Laboratory data

compound	volume thermal expansion coefficient (lab-measured) [10⁻⁶/K]
PbBr2 (mean over range, 273 to 323 K)	90
CaO (Fm-3m, rock salt, 298 K)	38
Ni2SiO4 (Fd-3m, spinel, 293 to 973 K)	26
RbBr (mean over range, 194 to 273 K)	104
Cd (160 K)	88
FeTiO3 (R-3, ilmenite, mean, heating to 1050 C)	30
Al (298 K)	72
KClO3 (78 to 195 K)	130
CuBr (mean over range, 293 to 423 K)	56
Mn2SiO4 (olivine, 298 K)	23
TiBr4 (253 to 303 K)	283
CaFeSiO4 (Fe-monticellite, 1073 K)	38